Mn (γ) | measured | magnetic order antiferromagnetic
MnAu4 (I4/m, MoNi4 type) | measured | magnetic order ferromagnetic
HoMnO3 (orthorhombic, collinear E-type) | measured | magnetic order antiferromagnetic
URh2Si2 (I4/mmm, CeAl2Si2 type) | measured | magnetic order antiferromagnetic